The band gap of V0.3333TiS2 is 0 eV, as it is metallic.

For Pd3Ag2S, the band gap is zero.